According to lab measurements, GaSb (F-43m, zincblende, H along [100] and [110], light holes, 12 to 20 K) has a hole mass of 0.052 m_e. According to lab measurements, Si (single value) has a hole mass of 0.56 m_e.